Laboratory data

## CeFe4As12 (polycrystal, filled skutterudite, electrical resistivity)
Lab-measured results
band gap: 0.01 eV

## Cu2O (direct, dipole-forbidden; ionization edge of exciton series)
Lab-measured results
band gap: 2.17 eV

## Al2O3 (amorphous, film, low-temperature oxide)
Lab-measured results
band gap: 5.1 eV

## CuGaS2 (I-42d, chalcopyrite, 300 K)
Lab-measured results
band gap: 2.4 eV

## AlN (P63mc, wurtzite, direct, 300 K)
Lab-measured results
band gap: 6.1 eV

## CuGaTe2 (I-42d, chalcopyrite, direct)
Lab-measured results
band gap: 1.24 eV

## GaSe
Lab-measured results
band gap: 2.0 eV

## Fe2O3 (R-3c, α (corundum), Mg-doped powder)
Lab-measured results
band gap: 2.2 eV

## CdSiAs2 (1.7 K)
Lab-measured results
band gap: 1.64 eV

## Al0.48In0.52As (film, lattice-matched to InP, photoluminescence peak)
Lab-measured results
band gap: 1.52 eV

## Sn (Fd-3m, α, 4 K)
Lab-measured results
band gap: 0.0 eV

## As2O3
Lab-measured results
band gap: 4.0 eV

## Al0.44Ga0.56N (film, direct, extrapolated from squared intensity onset, EELS)
Lab-measured results
band gap: 4.79 eV

## La2O3 (hexagonal)
Lab-measured results
band gap: 5.5 eV

## AgAlO2
Lab-measured results
band gap: 3.2 eV

## CsSb (orthorhombic)
Lab-measured results
band gap: 0.6 eV

## Cu2ZnSnSe4 (film, Cu-poor Zn-rich film, Cu/(Zn+Sn)=0.8, external quantum efficiency)
Lab-measured results
band gap: 0.93 eV

## In(OH)3
Lab-measured results
band gap: 5.15 eV

## Si (indirect, from fit to temperature dependence, 0 K)
Lab-measured results
band gap: 1.17 eV

## Yb2O3
Lab-measured results
band gap: 4.9 eV

## SiO1.75N0.1667 (silicon oxynitride, 5.7% nitrogen)
Lab-measured results
band gap: 8.3 eV

## Cu3In5Se9 (photoconductivity maximum, 300 K)
Lab-measured results
band gap: 1.1 eV

## CdTe (direct, 0 K)
Lab-measured results
band gap: 1.6 eV

## ZnSiP2
Lab-measured results
band gap: 2.1 eV